Reported measurements

Researchers measured K2CO3 and found that its density is 2.4 g/cm³. Researchers measured Na2In2SiS6 (monoclinic, calculated from cell) and found that its density is 3.065 g/cm³. Researchers measured AlP (300 K) and found that its density is 2.4 g/cm³. When Ni0.302Zn0.698Fe1.51Al0.49O4 (Fd-3m, ceramic, spinel, X-ray density) is measured, the density is 5.25 g/cm³. When Bi2S3 (bismuthinite, 299 K) is measured, the density is 6.808 g/cm³. When XeF3BiF6 (P-1, calculated from X-ray cell) is measured, the density is 4.69 g/cm³. Researchers measured Al (α, 298 K) and found that its density is 2.7 g/cm³. When Y3Al5O12 (Ia-3d, garnet, Nd-doped, about 1 at.%) is measured, the density is 4.55 g/cm³. Researchers measured ZrAs1.86 (orthorhombic) and found that its density is 6.8 g/cm³. When CaMg(CO3)2 is measured, the density is 2.86 g/cm³. When Li (P63/mmc, hcp, 78 K) is measured, the density is 0.544 g/cm³. When Ga2PbSiSe6 (monoclinic) is measured, the density is 5.356 g/cm³. Researchers measured CuPb13Sb7S24 (Pmn21, meneghinite, X-ray density) and found that its density is 6.41 g/cm³. When NiScSi3 (Amm2, measured density) is measured, the density is 4.09 g/cm³. When AsS (realgar) is measured, the density is 3.5 g/cm³. Researchers measured GeS2 (Fdd2, orthorhombic) and found that its density is 2.94 g/cm³. When Al2O3 (R-3c, corundum, clear sapphire) is measured, the density is 3.99 g/cm³. Researchers measured Ca3Ti2O7 (annealed at 1200 C) and found that its density is 3.75 g/cm³. Researchers measured Tb (P63/mmc, hcp) and found that its density is 8.22 g/cm³. Researchers measured InCl3 (C2/m, monoclinic) and found that its density is 3.45 g/cm³. Researchers measured FeTiO3 (ilmenite, given as specific gravity) and found that its density is 4.7 g/cm³. Researchers measured Ni3Si (Pm-3m, cubic) and found that its density is 7.9 g/cm³. Researchers measured MgSiO3 (majorite garnet, magnesium end-member, 298 K) and found that its density is 3.51 g/cm³. Researchers measured CaMn2O4 (Pbcm, marokite) and found that its density is 4.64 g/cm³.